Laboratory data

compound & method & magnetic anisotropy constant [MJ/m³] \\
\hline
Mn0.20Ni0.40Fe2.40O4 (90 K) & experiment & -0.0062 \\
Ni3Fe (K1, slowly cooled, atomically ordered) & experiment & -0.0025 \\
SrFe12O19 (P63/mmc, magnetoplumbite, 298 K) & experiment & 0.357 \\
Fe0.1Co0.1Ni0.8 (293 K) & experiment & -0.0002 \\
Fe (K1, cubic, 298 K) & experiment & 0.048 \\
Co (P63/mmc, hcp, bulk value) & experiment & 0.4 \\
Co0.2Ni0.8 (293 K) & experiment & -0.0004 \\
Co5Y (298 K) & experiment & 5.2 \\
Ni (fcc, 298 K) & experiment & -0.0057 \\
Fe0.1Co0.4Ni0.5 (K1; composition in %, 293 K) & experiment & -0.0072 \\
HfMnP (approximate effective K1 from anisotropy field; orthorhombic) & experiment & 2 \\
Ho3Fe5O12 (garnet, 300 K) & experiment & -0.0005 \\
YCo5 (K1, uniaxial, easy axis c, 298 K) & experiment & 5.5 \\
Fe3O4 (Fd-3m, spinel, K1, 298 K) & experiment & -0.014 \\
BaFe12O19 (hexagonal, K1, 298 K) & experiment & 0.33 \\
MnFe2O4 (cubic ferrite, 77 K) & experiment & -0.0187 \\
Mn1.03Co0.019Fe1.94O4 (200 K) & experiment & 0.001 \\
Co0.8Fe2.2O4 (cubic ferrite, quenched from 400 C, 293 K) & experiment & 0.39 \\
Fe2O3 (γ, K1, typical value) & experiment & -0.005 \\
FePt (film, L10, Ku, partially ordered S = 0.64, deposited at 250 C) & experiment & 1 \\
Mn1.01Zn0.21Fe1.78O4 (90 K) & experiment & -0.0152 \\
Fe0.3Ni0.7 (293 K) & experiment & 0.0007 \\
BaNi2Fe16O27 (W-type hexagonal ferrite, 293 K) & experiment & 0.21 \\
FePd (P4/mmm, L1_0, K1) & experiment & 1.8 \\
Co73Cr15Pt12 (film, Ku, single-crystal (10.0) film on MgO(110) with Cr or CrTi underlayer, 290 K) & experiment & 0.37 \\
Co (hexagonal, K1, 97 K) & experiment & 0.79 \\
La0.19Lu0.84Y0.99Pb0.01Ca0.97Ge0.97Fe4.02Pt0.01O12 (film, garnet, uniaxial Ku, mainly stress-induced, as-grown epitaxial film on Gd3Ga5O12, 298 K) & experiment & 0.0004664 \\
Ni0.7Co0.002Fe2.2O4 (cubic ferrite, 77 K) & experiment & -0.0125 \\
La2Fe14B (P42/mnm, 298 K) & experiment & 1.2 \\
MgFe2O4 (polycrystal, spinel, K1, 293 K) & experiment & -0.0024 \\
Fe (bcc, 77 K) & experiment & 0.056 \\
Ni (fcc, first cubic anisotropy constant, 293 K) & experiment & -0.0049 \\